Experiments find that Os has a melting point of 3040 °C.

Experiments find that CdI2 (α) has a melting point of 387 °C.

Experiments find that TaC (fcc) has a melting point of 3980 °C.

Experiment gives BF3NH3 a melting point of 163 °C.

Experiment gives BeO (ceramic, 99.5% beryllia) a melting point of 2570 °C.

Experiments find that B4C (rhombohedral) has a melting point of 2470 °C.

Experiments find that Pd has a melting point of 1550 °C.

Experiments find that Pt0.44Rh0.56 (40 wt% Rh) has a melting point of 1950 °C.

Experiment gives Fe3Mo2Si (T2, congruent) a melting point of 1610 °C.

Experiments find that Ca0.22Mn0.78SiO3 (solid solution at melting minimum) has a melting point of 1180 °C.

Experiments find that Pu (ε (bcc)) has a melting point of 640 °C.

Experiment gives Pb5Bi6Se14 (incongruent) a melting point of 720 °C.

Experiment gives ZnS (P63mc, wurtzite) a melting point of 1850 °C.

Experiments find that ZnSnAs2 (incongruent) has a melting point of 775 °C.

Experiments find that TiO2 (P42/mnm, rutile) has a melting point of 1860 °C.

Experiment gives Ta2O5 (α) a melting point of 1890 °C.

Experiments find that Ni0.78Cr0.22 (fcc, nominal 80/20 by weight) has a melting point of 1400 °C.

Experiment gives Cr2O3 (plasma-sprayed) a melting point of 2400 °C.

Experiment gives ZrV2O7 (incongruent) a melting point of 750 °C.

Experiments find that NH4NO3 (cubic) has a melting point of 170 °C.

Experiment gives Sr a melting point of 760 °C.

Experiments find that SnAs has a melting point of 605 °C.

Experiments find that Na5Lu9F32 (cubic, congruent) has a melting point of 930 °C.

Experiment gives ZnSnAs2 (incongruent, peritectic) a melting point of 775 °C.